Values from experiment

compound	Curie-Weiss temperature (experimental) [K]
PrOs4As12 (skutterudite, Curie-Weiss fit over 50-300 K)	-25.8